Experimental results

## CaCO3 (aragonite, isotropic polycrystal average)
Experimental results
transverse speed of sound: 3.64 km/s

## Mn1.62Fe1.38Al2Si3O12 (Ia-3d, polycrystal, garnet, Hill average from single-crystal data)
Experimental results
transverse speed of sound: 4.76 km/s

## Ba6Dy2Al4O15 (ceramic, about 96% dense ceramic, 298 K)
Experimental results
transverse speed of sound: 2.708 km/s

## Fe2.28Mg0.63Ca0.09Al2Si3O12 (Ia-3d, garnet, polarised along [1-10], along [110])
Experimental results
transverse speed of sound: 4.825 km/s

## ZrSiO4 (zircon (metamict), metamict, radiation-damaged; Hill average, 298 K)
Experimental results
transverse speed of sound: 4.086 km/s

## Mg0.9Fe0.1SiO3 (orthopyroxene, 298 K)
Experimental results
transverse speed of sound: 4.82 km/s

## C (diamond, along [100], 293 K)
Experimental results
transverse speed of sound: 12.8 km/s

## Na0.42Ca0.58Al1.58Si2.42O8 (plagioclase, displacement along [001], along [100])
Experimental results
transverse speed of sound: 3.59 km/s

## ThO2 (Fm-3m, polycrystal, fluorite)
Experimental results
transverse speed of sound: 3.12 km/s

## Mg2SiO4 (spinel, VRH aggregate from single-crystal moduli, 298 K)
Experimental results
transverse speed of sound: 5.77 km/s

## ZnO (along 39° rotated Y)
Experimental results
transverse speed of sound: 3.24 km/s

## InAs (polarised along [1-10], along [110], 293 K)
Experimental results
transverse speed of sound: 1.83 km/s

## InP (F-43m, zincblende, TA1 mode, (c11-c12)/2; derived from measured stiffnesses and density, along [110], 300 K)
Experimental results
transverse speed of sound: 2.16 km/s

## CaSO4(H2O)2 (polycrystal, gypsum, 293 K)
Experimental results
transverse speed of sound: 2.37 km/s

## MgO(Al2O3)3.5 (spinel, along [100], 293 K)
Experimental results
transverse speed of sound: 6.61 km/s

## Al2SiO5 (sillimanite)
Experimental results
transverse speed of sound: 5.09 km/s

## Se (amorphous)
Experimental results
transverse speed of sound: 0.905 km/s

## InAs (polarized along [1-10], along [110], 293 K)
Experimental results
transverse speed of sound: 1.83 km/s

## LiIO3 (hexagonal, Hill average from single-crystal elastic constants, 293 K)
Experimental results
transverse speed of sound: 2.205 km/s

## CaMg(CO3)2 (R-3, dolomite)
Experimental results
transverse speed of sound: 4.23 km/s

## LiTaO3 (quasi-shear, polarised along [001], along [100], 293 K)
Experimental results
transverse speed of sound: 4.21 km/s

## Fe (Im-3m, bcc, 298 K)
Experimental results
transverse speed of sound: 3.25 km/s

## MnP (polarised along a, along b, 296 K)
Experimental results
transverse speed of sound: 5.03 km/s

## Nb (Im-3m, polycrystal, bcc, textured, <110> along BD)
Experimental results
transverse speed of sound: 2.039 km/s

## Mg
Experimental results
transverse speed of sound: 3 km/s

## Co (293 K)
Experimental results
transverse speed of sound: 3.1 km/s

## Mg0.85Fe0.15SiO3 (orthopyroxene, displacement along [100], along [010])
Experimental results
transverse speed of sound: 4.857 km/s

## Cr2O3 (R-3c, polycrystal, α-corundum structure)
Experimental results
transverse speed of sound: 4.98 km/s

## InP (F-43m, zincblende, derived from measured stiffnesses and density, along [111], 300 K)
Experimental results
transverse speed of sound: 2.49 km/s

## Fe (isotropic solid, 293 K)
Experimental results
transverse speed of sound: 3.23 km/s

## Al2O3
Experimental results
transverse speed of sound: 6.16 km/s

## Mg0.85Fe0.15SiO3 (orthopyroxene, displacement along [001], along [010])
Experimental results
transverse speed of sound: 4.992 km/s